Laboratory data

- Bi2S3: heat of fusion (measured) 79.4 kJ/mol
- Mg: heat of fusion (measured) 8.9 kJ/mol
- H2O (ice, 273 K): heat of fusion (measured) 6.003 kJ/mol
- Li2Si2O5: heat of fusion (measured) 53.8 kJ/mol
- BaBr2: heat of fusion (measured) 31.98 kJ/mol
- Nd: heat of fusion (measured) 7.1 kJ/mol
- Ag2SO4: heat of fusion (measured) 17.99 kJ/mol
- CuCl2 (crI): heat of fusion (measured) 15.001 kJ/mol
- MnO: heat of fusion (measured) 43.93 kJ/mol
- Cu2S: heat of fusion (measured) 8.997 kJ/mol
- Ba: heat of fusion (measured) 7.8 kJ/mol
- CrCl2: heat of fusion (measured) 32.2 kJ/mol
- Mg3Al2Si3O12 (metastable congruent melting, 1500 K): heat of fusion (measured) 243 kJ/mol
- Si: heat of fusion (measured) 49.3 kJ/mol
- GaAs: heat of fusion (measured) 105 kJ/mol
- Te: heat of fusion (measured) 17.87 kJ/mol
- KF: heat of fusion (measured) 27.2 kJ/mol
- Zn (P63/mmc, hcp): heat of fusion (measured) 7.387 kJ/mol
- H2O (ice, 273.15 K): heat of fusion (measured) 6.01 kJ/mol
- K2SO4 (hexagonal): heat of fusion (measured) 37.91 kJ/mol
- BeO: heat of fusion (measured) 71.13 kJ/mol
- Cd: heat of fusion (measured) 5.8 kJ/mol
- MoF6 (cubic): heat of fusion (measured) 4.33 kJ/mol
- AuCl3: heat of fusion (measured) 12.98 kJ/mol
- KHF2 (cubic): heat of fusion (measured) 6.61 kJ/mol
- Au: heat of fusion (measured) 13.28 kJ/mol
- Na2S4: heat of fusion (measured) 16.74 kJ/mol
- Na2SO4(H2O)10 (P21/c, incongruent, melts in its own crystal water): heat of fusion (measured) 69 kJ/mol
- Sr: heat of fusion (measured) 8 kJ/mol
- LiCl (Fm-3m, B1): heat of fusion (measured) 19.83 kJ/mol
- Sb2S3 (orthorhombic): heat of fusion (measured) 47.9 kJ/mol
- KNO3 (I): heat of fusion (measured) 9.62 kJ/mol